[experimental] BeSO4(H2O)4 (at 752.5 nm, in the basal plane, 298 K): refractive index = 1.4658
[experimental] Ca(IO3)2 (at 589 nm, lautarite, middle principal value): refractive index = 1.84
[experimental] KGa(SO4)2(H2O)12 (at 431 nm, alum, relative to air, 292 to 298 K): refractive index = 1.4755
[experimental] Al2SiO5 (Pnma, at 589 nm, sillimanite, natural mineral in migmatite, least principal value): refractive index = 1.657
[experimental] Ta (at 632.8 nm): refractive index = 2.3
[experimental] NH4ClO4 (at 656 nm, orthorhombic, greatest principal value): refractive index = 1.4859
[experimental] Y2O3 (amorphous, film, at 550 nm): refractive index = 1.89
[experimental] Ca(VO)2(PO4)2(H2O)5 (at 589 nm, sincosite, approximate value, along c): refractive index = 1.655
[experimental] Y3Al5O12 (Ia-3d, at 800 nm, garnet, 300 K): refractive index = 1.82
[experimental] CsBr (at 2000 nm, cubic, 298 K): refractive index = 1.6711
[experimental] LiYF4 (I41/a, Ce-doped laser host): refractive index = 1.47
[experimental] CuInSe2 (I-42d, at 600 nm, chalcopyrite): refractive index = 2.8
[experimental] LiIO3 (at 2249.3 nm, in the basal plane, 298 K): refractive index = 1.8385
[experimental] KAlSi3O8 (at 589 nm, microcline, triclinic, least principal value): refractive index = 1.52
[experimental] LiAlSi4O10 (at 589 nm, petalite, natural crystal, middle principal value): refractive index = 1.513
[experimental] Sr2B11O16(OH)5(H2O) (at 589 nm, veatchite-A, greatest principal value): refractive index = 1.621
[experimental] Na0.30Ca0.70Al1.70Si2.30O8 (at 589 nm, bytownite (plagioclase), natural mineral, minor K and Fe, middle principal value): refractive index = 1.568
[experimental] ZnCO3 (at 589 nm, smithsonite, natural mineral, in the basal plane): refractive index = 1.848
[experimental] LiNbO3 (at 632.8 nm, 3m, in the basal plane): refractive index = 2.272
[experimental] LiNbO3 (at 3e+06 nm, in the basal plane): refractive index = 7.21
[experimental] CdS (P63mc, wurtzite, long-wavelength electronic limit): refractive index = 2.29
[experimental] CdHg(SCN)4 (at 706.5 nm, in the basal plane, 293 K): refractive index = 1.9543
[experimental] Y3Al5O12 (Ia-3d, at 500 nm, garnet): refractive index = 1.8422
[experimental] Ca1.98Al2.01Mn1.00Si3.00O12(OH) (at 589 nm, epidote, synthetic, middle principal value): refractive index = 1.759